SmFeAsO0.75F0.25 (polycrystal, fluorine content as listed, sintered at 900 C) | experimental | superconducting temperature 57.8 K
TlBa2Ca3Cu4O11 (nominal ideal oxygen content) | experimental | superconducting temperature 122 K
Zr0.50Nb0.50 (quenched) | experimental | superconducting temperature 10.2 K
RuSb | experimental | superconducting temperature 1.27 K
Nb3Pt (Pm-3n, A15) | experimental | superconducting temperature 11.1 K
Bi2Sr2CaCu2O8 (film, near-optimal oxygen content, before final anneal) | experimental | superconducting temperature 89 K
K3C60 (powder, pressed powder, 40-50% diamagnetic shielding fraction) | experimental | superconducting temperature 19 K
MgB2 (polycrystal, ex-situ 14-filament tape, no SiC, 14.57 at.% O) | experimental | superconducting temperature 36.5 K
ZrRu2 | experimental | superconducting temperature 1.84 K
Nb0.55Ti0.45 | experimental | superconducting temperature 9.4 K
(Cu0.5C0.5)Ba2Ca3Cu4O11 ((Cu,C)-1234, oxygen excess of unstated delta) | experimental | superconducting temperature 117 K
Bi2Sr2CaCu2O8 (optimally doped, oxygen content 8+delta, 150 nm exfoliated flake) | experimental | superconducting temperature 91 K
KMg2C60 (fcc, nominal composition, KCl by-product present) | experimental | superconducting temperature 15.5 K
PbMo6S8 (approximate) | experimental | superconducting temperature 14 K
GaSb (I41/amd, A5, high-pressure phase, 120 kbar, 77 K, annealed) | experimental | superconducting temperature 4.24 K
SmO0.9F0.1FeAs | experimental | superconducting temperature 53.5 K
Mo2BC (Mo2BC type, oC16) | experimental | superconducting temperature 7 K
Mo (bulk) | experimental | superconducting temperature 0.915 K
YbBa2Cu3O7 (average of several reports) | experimental | superconducting temperature 89.3 K
CeCu2Si2 (I4/mmm, ThCr2Si2 type, purer sample, annealed at 1100 C) | experimental | superconducting temperature 0.69 K
MgB2 (polycrystal, onset, hot isostatically pressed, fully dense) | experimental | superconducting temperature 38.8 K
Ru (hcp) | experimental | superconducting temperature 0.5 K
YBa2Cu3O7 (ceramic, resistive onset, zero resistance at 90-92 K) | experimental | superconducting temperature 95 K
V0.5Ti0.5 (Im-3m, bcc) | experimental | superconducting temperature 7.3 K